Experimental results

Experiments find that LaF3 (film, at 550 nm, deposited at 30 C, packing density 0.8) has a refractive index of 1.6.

Experiment gives ZrSi2 a refractive index of 3.5.

Experiment gives Na2HPO4(H2O)7 (at 535 nm, least principal value) a refractive index of 1.4.

Experiments find that KH2AsO4 (approximate, visible, in the basal plane) has a refractive index of 1.6.

Experiment gives Re (at 561 nm, bulk) a refractive index of 3.5.

Experiments find that Na2Al2Si3O10(H2O)2 (at 589 nm, natrolite, single value) has a refractive index of 1.5.

Experiments find that ZnS (P63mc, wurtzite, average between LO phonon and gap (n infinity), 298 K) has a refractive index of 2.3.

Experiments find that CdS (at 600 nm, uniaxial crystal, along c) has a refractive index of 2.5.

Experiments find that Mg2SiO4 (at 589 nm, forsterite, natural, 0-10 mol% fayalite, greatest principal value) has a refractive index of 1.7.

Experiment gives Na2B4O5(OH)4(H2O)3 (R32, at 589 nm, tincalconite, synthetic, along c) a refractive index of 1.5.

Experiment gives SiC (at 589 nm, moissanite, least principal value) a refractive index of 2.6.

Experiments find that Al2O3 (R-3c, at 5580 nm, sapphire, slightly birefringent) has a refractive index of 1.6.